Q: What bond length has been measured for H2O (hexagonal ice, hydrogen-bond length O-H...O, for O-O, 153 K)?
A: 2.751 Å.

Task: give the experimental result for NaCa2Al5Si5O20(H2O)6 (Pnna, thomsonite, mean over tetrahedron, Si1 site, for Si-O).
Answer: bond length 1.617 Å

Q: What bond length has been measured for ICl3 (terminal bond in planar I2Cl6 dimer, for I-Cl)?
A: 2.38 Å.

Q: What bond length has been measured for KRe6Se5Cl9 (Pn-3, for Re-Re)?
A: 2.61 Å.

Task: give the experimental result for Nb3Ge (Pm-3n, A-15, for Nb-Ge).
Answer: bond length 2.87 Å

Q: What bond length has been measured for LaFeO3 (orthorhombic perovskite, Fe-O1 bond, Zn-series sample, for Fe-O)?
A: 2.002 Å.

Task: give the experimental result for (IO)2SO4 (C2/c, monoclinic, shortest I-O, within the chain, for I-O).
Answer: bond length 1.97 Å

Q: What bond length has been measured for Gd2SiO5 (RE Oxy A type, mean over 7-coordinated Gd site, for Gd-O)?
A: 2.39 Å.

Q: What bond length has been measured for MgTe2 (for Te-Te)?
A: 2.75 Å.

Q: What bond length has been measured for LiF (for Li-F)?
A: 2.009 Å.

Task: give the experimental result for ZnTe (F-43m, zincblende, from lattice constant, for Zn-Te, 298 K).
Answer: bond length 2.642 Å

Task: give the experimental result for TiS3 (P21/m, ZrSe3 type, variant B, shortest metal-chalcogen distance, for Ti-S).
Answer: bond length 2.358 Å